Values from experiment

By experiment, one obtains for Ti (173 K) a thermal conductivity of 26 W/(m K).